In the laboratory, SiO2 (hexagonal, in the basal plane, 298 K) shows a linear thermal expansion coefficient of 13.37 10⁻⁶/K.